Reported measurements

compound & method & resistivity [μΩ cm] \\
\hline
Al (printed as dc conductivity, 293 K) & experiment & 2.82 \\
Al (99.99 percent purity) & experiment & 2.65 \\